Experimental results

- Si (at 245 GHz, 298 K): static permittivity (lab-measured) 11
- Al2O3 (ceramic, 99.9% alumina): static permittivity (lab-measured) 9.8
- TlBr (Pm-3m, CsCl type): static permittivity (lab-measured) 31
- Pb0.915La0.085(Zr0.65Ti0.35)0.97875O3 (ceramic): static permittivity (lab-measured) 5000